Measurements on Fe1.4Ti0.6O3 (α, titanohematite, rhombohedral) yield a Curie temperature of 110 °C.

Measurements on Fe0.717Al0.283 (16 wt% Al, typical value) yield a Curie temperature of 350 °C.

By experiment, one obtains for MnSb (P63/mmc, film, NiAs type, sputtered film after rapid thermal annealing) a Curie temperature of 220 °C.

Measurements on Mg0.475Cr0.4Fe0.65O2.05 (nominal composition 47.5MgO-20Cr2O3-32.5Fe2O3 mol%) yield a Curie temperature of 72 °C.

By experiment, one obtains for Fe0.502Co0.476V0.022 a Curie temperature of 980 °C.

Measurements on Ni0.6Fe2.4O4 (spinel) yield a Curie temperature of 580 °C.

By experiment, one obtains for NiFe2O4 (Fd-3m, spinel) a Curie temperature of 575 °C.

By experiment, one obtains for Mn0.48Zn0.52Fe2O4 (Fd-3m, spinel) a Curie temperature of 100 °C.

Measurements on Co0.9Zn0.1Fe2O4 yield a Curie temperature of 460 °C.

Measurements on MnSb (P63/mmc, film, NiAs type, sputtered film after isothermal oven annealing) yield a Curie temperature of 220 °C.

By experiment, one obtains for Ni50Fe50 (nominal composition, typical value) a Curie temperature of 500 °C.

By experiment, one obtains for NiFe0.95Ga0.30Al0.75O4 (Fd-3m, spinel) a Curie temperature of 175 °C.